Measured properties

[measured] SrB4O7 (at 633 nm, r33 (printed r333), 295 K): Pockels coefficient = 0.39 pm/V
[measured] LiNbO3 (at 1000 nm, r13): Pockels coefficient = 8.6 pm/V
[measured] NH4H2PO4 (at 630 nm, r63, low frequency): Pockels coefficient = -7.95 pm/V
[measured] Sr0.75Ba0.25Nb2O6 (tetragonal, r33-r13 combination): Pockels coefficient = 1400 pm/V
[measured] KH2PO4 (r41, low frequency (unclamped)): Pockels coefficient = 8.8 pm/V
[measured] Sr0.6Ba0.4Nb2O6 (at 633 nm, r13, unclamped, absolute value): Pockels coefficient = 37 pm/V
[measured] GaAs (F-43m, zincblende, r41, clamped, at 0.9 to 1.08 um): Pockels coefficient = 1.2 pm/V
[measured] HIO3 (at 630 nm, α, r41, 298 K): Pockels coefficient = 6.6 pm/V
[measured] ZnS (zincblende, r41, clamped): Pockels coefficient = 2 pm/V
[measured] GaAs (F-43m, at 3390 nm, zincblende, r41, unclamped): Pockels coefficient = 1.6 pm/V
[measured] ZnO (P63mc, zincite, r33): Pockels coefficient = 2.6 pm/V
[measured] ZnO (P63mc, at 630 nm, wurtzite, r13, clamped, opposite sign to r33): Pockels coefficient = 1.4 pm/V
[measured] LiNbO3 (at 632.8 nm, r51, clamped, congruent Li/Nb=0.972): Pockels coefficient = 18.1 pm/V
[measured] KH2PO4 (tetragonal -42m, r41, unclamped (low frequency)): Pockels coefficient = 8.8 pm/V
[measured] Sr0.5Ba0.5Nb2O6 (at 633 nm, rc, unclamped): Pockels coefficient = 218 pm/V
[measured] BeO (P63mc, at 633 nm, bromellite, r51, unclamped): Pockels coefficient = 1.33 pm/V